Ni₃Sn₄ is a metallic conductor, and has no band gap.

Eg(NiNb₂O₆) = 2.2 eV.